Experimental results

According to lab measurements, K2S has a density of 1.8 g/cm³.
In the laboratory, KCl0.2Br0.8 (cubic, 298 K) shows a density of 2.6 g/cm³.
In the laboratory, MgCl2 (hexagonal) shows a density of 2.3 g/cm³.
In the laboratory, NdRu2Al10 (Cmcm, YbFe2Al10 type, 298 K) shows a density of 4.8 g/cm³.